Laboratory data

Researchers measured InSb (F-43m, β-ZnS type, 298 K) and found that its elastic constant C12 is 36.49 GPa.
Researchers measured Mg (hexagonal, 298 K) and found that its elastic constant C12 is 25.6 GPa.
When Fe (cubic) is measured, the elastic constant C12 is 135.44 GPa.
Researchers measured RbCl (300 K) and found that its elastic constant C12 is 6.45 GPa.
Researchers measured Nd (P63/mmc, α, double close-packed hexagonal, 300 K) and found that its elastic constant C12 is 24.6 GPa.
When CdF2 (Fm-3m, fluorite, 295 K) is measured, the elastic constant C12 is 66.2 GPa.
When AlSb (300 K) is measured, the elastic constant C12 is 44.2 GPa.
When ZnO (P63mc, wurtzite, 298 K) is measured, the elastic constant C12 is 117 GPa.
Researchers measured LiNbO3 (R3c) and found that its elastic constant C12 is 53 GPa.
When GaSb (F-43m, zincblende, 298 K) is measured, the elastic constant C12 is 40.37 GPa.
Researchers measured InAs (cubic, adiabatic, 298 K) and found that its elastic constant C12 is 45 GPa.
When SrO (Fm-3m, NaCl type, adiabatic, 298 K) is measured, the elastic constant C12 is 45 GPa.
Researchers measured (ZrO2)0.845(Y2O3)0.155 (cubic) and found that its elastic constant C12 is 108.6 GPa.
When SiC (F-43m, 3C) is measured, the elastic constant C12 is 132 GPa.
Researchers measured Sn (Fd-3m, gray tin, 300 K) and found that its elastic constant C12 is 29.3 GPa.
When V (adiabatic, 300 K) is measured, the elastic constant C12 is 120.17 GPa.
Researchers measured Ni (cubic, zero magnetic field, 298 K) and found that its elastic constant C12 is 153 GPa.
Researchers measured Cu0.9585Ga0.0415 and found that its elastic constant C12 is 121 GPa.
Researchers measured Bi (adiabatic, 301 K) and found that its elastic constant C12 is 24.7 GPa.
Researchers measured LaNi5 (hexagonal) and found that its elastic constant C12 is 96.9 GPa.
When CaSO4 (anhydrite, 298 K) is measured, the elastic constant C12 is 17 GPa.
When NaCl (Fm-3m, rocksalt, adiabatic, 200 K) is measured, the elastic constant C12 is 12.6 GPa.
When CsBr (293 K) is measured, the elastic constant C12 is 8.4 GPa.
Researchers measured Ni (Fm-3m, fcc) and found that its elastic constant C12 is 153 GPa.
Researchers measured CsBr (Pm-3m, CsCl type, 298 K) and found that its elastic constant C12 is 8.07 GPa.
Researchers measured SrCl2 (Fm-3m, fluorite, 300 K) and found that its elastic constant C12 is 16 GPa.
When KI (293 K) is measured, the elastic constant C12 is 4.3 GPa.
When Ge is measured, the elastic constant C12 is 48.4 GPa.
Researchers measured W (Im-3m, bcc) and found that its elastic constant C12 is 205 GPa.
Researchers measured CaMoO4 and found that its elastic constant C12 is 66.4 GPa.
Researchers measured NaCl (halite, 800 K) and found that its elastic constant C12 is 10.42 GPa.
Researchers measured AgCl (Fm-3m, NaCl structure) and found that its elastic constant C12 is 36 GPa.